Measured properties

ZnO (zincite) by measurement -> melting point 1975 °C
Tm2O3 by measurement -> melting point 2411 °C
ZrF4 (triple point) by measurement -> melting point 932 °C
NaCl (rocksalt) by measurement -> melting point 800 °C